Q: What bulk modulus has been measured for InSb?
A: 48.31 GPa.

Task: give the experimental result for TiO2 (P42/mnm, rutile, isothermal, K' assumed 4).
Answer: bulk modulus 187 GPa

Q: What bulk modulus has been measured for LiCl (cubic, from single-crystal elastic constants, 295 K)?
A: 31.5 GPa.

Q: What bulk modulus has been measured for KBr0.765I0.235 (Fm-3m, rock salt, adiabatic, from single-crystal constants, 300 K)?
A: 14.01 GPa.

Task: give the experimental result for Al2O3 (adiabatic, isotropic average from single-crystal moduli, 1300 K).
Answer: bulk modulus 232.6 GPa

Task: give the experimental result for Bi (trigonal, Reuss value from single-crystal elastic constants, 300 K).
Answer: bulk modulus 32.5 GPa

Task: give the experimental result for MgAl2O4 (Fd-3m, spinel, natural crystal, adiabatic, before heat treatment, 723 K).
Answer: bulk modulus 198.3 GPa

Task: give the experimental result for Hf3AlN (ceramic).
Answer: bulk modulus 149 GPa